| formula | extinction coefficient, measured |
|---|---|
| Mo (at 13 nm) | 0.006 |
| Pt (film, at 4650 nm, sputtered) | 15.5 |
| C (amorphous, film, at 632 nm, diamond-like carbon, laser-ablated from graphite, 248 nm, 1.4e8 W/cm2, 32% sp2) | 0.14 |
| Ni (film, at 2000 nm, 298 K) | 8.8 |